Measurements on Ga2O3 (AlN by plasma-enhanced ALD, with AlN, AlN's edge is higher) yield a size of the conduction band offset of 1.39 eV. By experiment, one obtains for HfO2 (film, MOCVD oxide, with Ge, HfO2's edge is higher) a size of the conduction band offset of 2 eV. By experiment, one obtains for GaAs (n-N isotype heterojunction, with Al0.3Ga0.7As, Al0.3Ga0.7As's edge is higher) a size of the conduction band offset of 0.248 eV. Measurements on GaAs ((001) face, SrTiO3 on GaAs(001), with SrTiO3) yield a size of the conduction band offset of 0.6 eV.